Cs2TiBr6 exhibits an energy gap of 1.8 eV. The valence and conduction bands of Sm2Ti2O7 are separated by about 3.5 eV.